Values from experiment

Task: give the experimental result for AlSb (300 K).
Answer: linear thermal expansion coefficient 4.5 10⁻⁶/K

Task: give the experimental result for Fe (ingot iron).
Answer: linear thermal expansion coefficient 11.7 10⁻⁶/K

Task: give the experimental result for Al2O3 (polycrystal, 273 to 500 K).
Answer: linear thermal expansion coefficient 6.55 10⁻⁶/K

Task: give the experimental result for Al (293 to 373 K).
Answer: linear thermal expansion coefficient 23.68 10⁻⁶/K

Q: What linear thermal expansion coefficient has been measured for Co (P63/mmc, hcp, in the basal plane, 298 K)?
A: 12.6 10⁻⁶/K.

Task: give the experimental result for Ir0.616Rh0.384 (polycrystal, 25 wt% Rh, 1273 K).
Answer: linear thermal expansion coefficient 8.01 10⁻⁶/K

Task: give the experimental result for Al2SiO5 (kyanite, along a, 298 to 1073 K).
Answer: linear thermal expansion coefficient 7.5 10⁻⁶/K

Task: give the experimental result for Zn (P63/mmc, hcp, 500 K).
Answer: linear thermal expansion coefficient 31.6 10⁻⁶/K